As measured, MgSiO3 (orthorhombic perovskite, direction given as direction cosines to a, b, c, along [-0.0680 0.9440 0.3229], 298 K) is found to have a longitudinal speed of sound of 11.38 km/s.

SiO2 (quartz, along 45 deg to x and y axes, 298 K) was studied experimentally, and its longitudinal speed of sound equals 5.86 km/s.

MgAl2O4 (Fd-3m, spinel, natural ordered spinel, isotropic average from single-crystal elastic constants, 298 K) was studied experimentally, and its longitudinal speed of sound equals 9.956 km/s.

NaBr (Fm-3m, polycrystal, NaCl structure, derived from elastic constants and density, VRH average) was studied experimentally, and its longitudinal speed of sound equals 3.33 km/s.